| composition | heat capacity [J/(mol K)], measured |
|---|---|
| Ti3O5 (298 K) | 154.8 |
| MnO2 (pyrolusite, 298 K) | 54.76 |
| Cu2O (298 K) | 63.6 |
| SiO2 (quartz, 293 to 373 K) | 47.7 |
| Al2O3 (R-3c, α (sapphire), smoothed by polynomial fit, 300 K) | 79.4 |
| Ni (polycrystal, commercial-purity Nickel 200) | 26.2 |
| AuZn (298 K) | 52.6 |
| InP (300 K) | 47 |
| Al2SiO5 (kyanite, 298 K) | 120.01 |
| ZnS (polycrystal, cubic, CVD, hot isostatically pressed, multispectral grade) | 44.8 |
| MoO2 (298 K) | 55.9 |
| Ni (298 K) | 26.06 |
| TiBr4 (298.15 K) | 132.6 |
| C (Fd-3m, film, diamond, CVD film, 60-170 um thick, 296 K) | 6.03 |
| SiC | 25.6 |
| SiO2 (amorphous, mean over 0-100 C, 273 to 373 K) | 45.3 |
| CaWO4 (298 K) | 113.23 |
| Sn (listed as c_v, 293 K) | 26.9 |
| NbO2 (298 K) | 57.53 |
| Sb (gray, 298 K) | 25.23 |
| SnO2 (298 K) | 52.59 |
| Te (298 K) | 25.73 |
| Pb (298 K) | 26.94 |
| Cu (298 K) | 24.74 |